Laboratory data

[experimental] CdS (hexagonal): band gap = 2.47 eV
[experimental] Si (thermal gap, approximate, from data above 300 °C, intrinsic carrier density slope): band gap = 1.1 eV
[experimental] SnS (orthorhombic, approximate): band gap = 1.1 eV
[experimental] NaTaO3 (La-doped): band gap = 4.0 eV
[experimental] Cd0.9Zn0.1Te (F-43m, zincblende): band gap = 1.57 eV
[experimental] BaF2: band gap = 10.6 eV
[experimental] CdTe (thermal band gap, 300 K): band gap = 1.5 eV
[experimental] Ga3Pb2F3(Te6F2O16) (tetragonal): band gap = 4.2 eV
[experimental] (Al0.27Ga0.73)0.5In0.5P (direct): band gap = 2.1 eV
[experimental] Ag0.005Sn0.995S (polycrystal, 0.5 at.% Ag doped): band gap = 1.18 eV
[experimental] Zn3In2S6 (E perpendicular to c, photocapacitance, in the basal plane, 77 K): band gap = 2.82 eV
[experimental] PbSe (NaCl type, direct, at L): band gap = 0.16 eV
[experimental] ZnGeN2 (photoluminescence): band gap = 3.4 eV
[experimental] NaBr (Fm-3m, rock salt, mostly low-temperature values): band gap = 7.1 eV
[experimental] Na2KSb (Fm-3m, cubic, AlCu2Mn type, p-type): band gap = 1.0 eV
[experimental] ZnTe (approximate): band gap = 2.2 eV
[experimental] La4Ge3Se4S8 (rhombohedral): band gap = 2.2 eV
[experimental] SnS2 (film, weakly crystalline, solution-grown (SILAR), Sn/S 1/2.02): band gap = 2.22 eV
[experimental] GaAs0.88P0.12: band gap = 1.56 eV
[experimental] SiC (P63mc, 6H, indirect, 2 K): band gap = 3.08 eV
[experimental] V2O5: band gap = 2.17 eV
[experimental] Ag0.4In1.6Te2.6 (indirect, 298 K): band gap = 0.93 eV
[experimental] PbSe (Fm-3m, NaCl type, indirect, extrapolated to 0 K, provisional evaluation, infrared absorption edge, 0 K): band gap = 0.14 eV
[experimental] Ga0.51In0.49P: band gap = 1.85 eV